Values from experiment

- Co2Al9 (monoclinic): unit cell (lab-measured) a = 8.556 Å, b = 6.29 Å, c = 6.213 Å
- Ba8Al12Si34 (Pm-3n, type I clathrate): unit cell (lab-measured) a = 10.565 Å
- Tl4Cu2I6: unit cell (lab-measured) a = 9.196 Å, b = 9.552 Å, c = 9.336 Å
- BaZrO3 (Pm-3m, cubic perovskite): unit cell (lab-measured) a = 4.19 Å
- Ca8La2(SiO4)2(PO4)4F2 (P63/m, apatite): unit cell (lab-measured) a = 9.503 Å, c = 6.981 Å
- NbGa3 (I4/mmm, TiAl3 type (DO22)): unit cell (lab-measured) a = 3.79 Å
- Zr (P6/mmm, ω): unit cell (lab-measured) a = 5.039 Å, c = 3.136 Å
- Ca4Na6(SO4)6F2 (P63/m, apatite): unit cell (lab-measured) a = 9.49 Å, c = 6.87 Å
- HgBa2CaCu2O6 (P4/mmm, Hg-1212): unit cell (lab-measured) a = 3.85 Å, c = 12.75 Å
- BaTiO3 (Pm-3m, cubic perovskite, 393 K): unit cell (lab-measured) a = 3.996 Å
- AlAsO4 (tetragonal, synthesized at 9 GPa and 900 C): unit cell (lab-measured) a = 4.359 Å, c = 2.815 Å
- S (orthorhombic S8, 298 K): unit cell (lab-measured) a = 10.44 Å, b = 12.85 Å, c = 24.37 Å
- ScBe5 (P6/mmm, CaCu5 type): unit cell (lab-measured) a = 4.55 Å, c = 3.5 Å
- HgTe (cubic): unit cell (lab-measured) a = 6.46 Å
- K2NiF6 (cubic): unit cell (lab-measured) a = 8.11 Å
- DyMnO3 (GdFeO3 type, Pbnm setting): unit cell (lab-measured) a = 5.316 Å, b = 5.823 Å, c = 7.384 Å